Experimental results

Experiments find that Zr0.93Rh0.07 (bcc) has a superconducting temperature of 5.95 K.
Experiments find that Ti76Nb23Au1 (cold-worked wire, quenched from 950 C before final working) has a superconducting temperature of 7.65 K.
Experiments find that HgBa2Ca3Cu4O10 (polycrystal, Hg-1234, underdoped, vacuum annealed) has a superconducting temperature of 124 K.
Experiments find that Sc3Rh4Ge13 (Pr3Rh4Sn13 type, cP40) has a superconducting temperature of 1.9 K.
Experiments find that B4Rh4Th (B4CeCo4 type) has a superconducting temperature of 4.3 K.
Experiment gives CuZr (amorphous, metallic glass) a superconducting temperature of 0.4 K.
Experiment gives Ti0.405Zr0.595 (α^m (martensitic hcp), martensitic structure) a superconducting temperature of 1.11 K.
Experiments find that Cd0.9Ge0.1 (amorphous, film) has a superconducting temperature of 1.6 K.
Experiment gives YBa2Cu4O8 (polycrystal, 1-2-4) a superconducting temperature of 83 K.
Experiment gives Ti86Nb10Fe4 (as-quenched from 900 C, read from plot) a superconducting temperature of 4.2 K.
Experiments find that Mo6Se7Br (hP15 (PbMo6S8 type)) has a superconducting temperature of 7.1 K.
Experiments find that HgBa2Ca2Cu3O8 (film, Hg1223, Re-doped, zero resistance, on SrTiO3) has a superconducting temperature of 131 K.
Experiment gives Cr (film, approximate, thin film; bulk not superconducting) a superconducting temperature of 1.5 K.
Experiment gives YBa2Cu3O7 (optimal hole doping, slightly oxygen deficient (O7-x)) a superconducting temperature of 92 K.
Experiments find that PrV2Al20 (Fd-3m, CeCr2Al20 type, ambient pressure, in multipole ordered state) has a superconducting temperature of 0.05 K.
Experiments find that Bi2Sr2CaCu2O8 (underdoped, oxygen content 8+delta) has a superconducting temperature of 83 K.
Experiment gives Ta5Mo35W5Re35Ru20 (σ) a superconducting temperature of 6.29 K.
Experiments find that Zr3Bi has a superconducting temperature of 2.35 K.
Experiments find that UBe12.88Ga0.12 (polycrystal, arc cast, nominal composition) has a superconducting temperature of 0.6 K.
Experiment gives CePt3Si a superconducting temperature of 0.5 K.
Experiment gives Ba7.76Si46 (Pm-3n, type I clathrate) a superconducting temperature of 9 K.
Experiments find that PbSr2CaCu2O7 (Pb-1212, highest reported, nominal oxygen content) has a superconducting temperature of 70 K.
Experiment gives Y0.9Tb0.1Ba2Cu3O7 (film, onset) a superconducting temperature of 91.8 K.
Experiments find that YBa2Cu3O6.50 (ceramic, orthorhombic, air quenched from 500 C, about 20% diamagnetic shielding) has a superconducting temperature of 37 K.